Experimental results

Researchers measured PbSe (film, liquid-helium temperature, from magneto-optical band parameters) and found that its band gap is 0.1 eV.
When GeSe2 is measured, the band gap is 2.5 eV.
When Bi0.88Sb0.12 (thermal gap from transport, activated resistivity) is measured, the band gap is 0.014 eV.
Researchers measured TlAsS2 (P21/c, lorandite) and found that its band gap is 1.8 eV.
Researchers measured Sr2IrO4 (charge gap, approximate) and found that its band gap is 0.6 eV.
Researchers measured InP (300 K) and found that its band gap is 1.4 eV.
Researchers measured MnSi1.7 (resistivity vs temperature) and found that its band gap is 0.5 eV.
When CuGaSe2 (film, chalcopyrite, solar cell absorber, rounded value) is measured, the band gap is 1.6 eV.
When ZrS3 (P21/m, ZrSe3 type, indirect, thermomodulation spectroscopy) is measured, the band gap is 2.1 eV.
Researchers measured Ga0.508In0.492P (film, direct, spontaneously ordered along [111], PL peak energy, photoluminescence peak, 298 K) and found that its band gap is 1.8 eV.
Researchers measured Cs2ZnSn3S8 (β, cubic) and found that its band gap is 2.5 eV.
When InSb (zincblende, 298 K) is measured, the band gap is 0.2 eV.
When NaCl (direct) is measured, the band gap is 8.7 eV.
When GaN (film, hexagonal, on (0001) sapphire, photoreflectance) is measured, the band gap is 3.4 eV.
Researchers measured Cu2O (low temperature, yellow exciton series gap) and found that its band gap is 2.2 eV.
When CuInS2 (film, sulfurized Cu/In layers, precursor Cu/In 1.8) is measured, the band gap is 1.5 eV.
Researchers measured CdI2 (4H, indirect, E perpendicular to c, optical absorption, 300 K) and found that its band gap is 3.3 eV.
When ZnO is measured, the band gap is 3.2 eV.
Researchers measured GaAs (parabolic DOS onset after zero-loss subtraction, EELS) and found that its band gap is 1.5 eV.
When MgO (cubic, approximate value) is measured, the band gap is 7.7 eV.
Researchers measured CdTe (one of two polymorphs, 298 K) and found that its band gap is 1.4 eV.
Researchers measured InAs0.15P0.85 and found that its band gap is 1.1 eV.
Researchers measured C (Fd-3m, diamond, 300 K) and found that its band gap is 5.5 eV.
Researchers measured LiInS2 (direct) and found that its band gap is 3.6 eV.